Measured properties

Task: give the experimental result for ZnWO4 (P2/c, ceramic, wolframite, microwave frequency).
Answer: static permittivity 17.6

Task: give the experimental result for HfO2 (film, reactive-sputtered, 23 nm gate dielectric on AlGaN/GaN).
Answer: static permittivity 21